Values from experiment

By experiment, one obtains for RbMnCl3 (P63/mmc, at 643.3 nm, hexagonal, in the basal plane) a refractive index of 1.7. By experiment, one obtains for BN (hexagonal (h-BN), along c) a refractive index of 1.8. Measurements on CoCl2(H2O)2 (at 589 nm, least principal value) yield a refractive index of 1.6. Measurements on BaV2O2(PO4)2(H2O)4 (at 589 nm, middle principal value) yield a refractive index of 1.7. Measurements on SiO2 (at 589 nm, quartz, single tabulated index) yield a refractive index of 1.5. By experiment, one obtains for SiC (at 400 nm, in the basal plane) a refractive index of 2.8. Measurements on LiTaO3 (at 632.8 nm, 3m, stoichiometric, along c) yield a refractive index of 2.2. Measurements on SiC (F-43m, polycrystal, at 1523 nm, β, CVD) yield a refractive index of 2.6. By experiment, one obtains for MgAl2O4 (at 589 nm, spinel, red gem spinel, Cr-bearing) a refractive index of 1.7. Measurements on Al (at 193 nm) yield a refractive index of 0.12. By experiment, one obtains for BaF2 (at 300 nm, cubic, 298 K) a refractive index of 1.5. Measurements on Zn4(OH)6SO4(H2O)5 (at 589 nm, greatest principal value) yield a refractive index of 1.6. Measurements on YAlO3 (distorted perovskite, along b) yield a refractive index of 2. By experiment, one obtains for NaAlSi3O8 (at 589 nm, high albite, heated natural albite, Ramona, middle principal value) a refractive index of 1.5. By experiment, one obtains for BaZrSi3O9 (at 589 nm, bazirite, in the basal plane) a refractive index of 1.7. Measurements on SbTaO4 (at 589 nm, stibiotantalite, greatest principal value) yield a refractive index of 2.5. Measurements on Mg3(OH)2(Si2O5)2 (at 589 nm, least principal value) yield a refractive index of 1.5. Measurements on BeAl2O4 (at 589 nm, chrysoberyl, greatest principal value) yield a refractive index of 1.8. Measurements on Mn3B7O13Cl (at 589 nm, chambersite, orthorhombic) yield a refractive index of 1.7. Measurements on Ge2Sb2Te5 (amorphous, film, at 780 nm, 298 K) yield a refractive index of 3.9. By experiment, one obtains for Ca2Cu2Si3O10(H2O)2 (at 589 nm, kinoite, single value) a refractive index of 1.7. By experiment, one obtains for NH4H2PO4 (point group -42m, along c) a refractive index of 1.5. By experiment, one obtains for SiO2 (film, typical value across the near-infrared) a refractive index of 1.4. Measurements on SiO2 (amorphous, film, low-temperature CVD at 450 C) yield a refractive index of 1.5. Measurements on HgS (at 633 nm, in the basal plane) yield a refractive index of 2.9. By experiment, one obtains for Al2O3 (film, at 550 nm) a refractive index of 1.5. Measurements on Na1.6Li0.3Al10.7O17 (β''-alumina, in the basal plane) yield a refractive index of 1.7. By experiment, one obtains for Ca(H2PO4)2 (at 589 nm, least principal value) a refractive index of 1.5. Measurements on Ni2Si (film, at 400 nm, polycrystalline film) yield a refractive index of 1.7. Measurements on LiNbO3 (at 632.82 nm, congruent composition, absolute index (relative to vacuum), in the basal plane, 293 K) yield a refractive index of 2.3. Measurements on MgFe4(SO4)6(OH)2(H2O)20 (at 589 nm, magnesiocopiapite, greatest principal value) yield a refractive index of 1.6. Measurements on Na0.6Ca0.4Al1.4Si2.6O8 (at 589 nm, plagioclase (andesine), least principal value) yield a refractive index of 1.5.